Measured properties

composition, source, electronic permittivity
GaN, experimental, 5.4
"SrCl2 (from classical oscillator fit to measured reflectivity, 300 K)", experimental, 2.86